Experimental results

Task: give the experimental result for Al2O3 (R-3c, sapphire, in the basal plane, 298 to 373 K).
Answer: linear thermal expansion coefficient 5.7 10⁻⁶/K

Task: give the experimental result for SiO2 (polycrystal, quartz, 293 to 373 K).
Answer: linear thermal expansion coefficient 11.2 10⁻⁶/K

Task: give the experimental result for H2O (hexagonal ice, 100 K).
Answer: linear thermal expansion coefficient 7 10⁻⁶/K

Q: What linear thermal expansion coefficient has been measured for SiC (hexagonal, along c, 700 to 750 K)?
A: 4 10⁻⁶/K.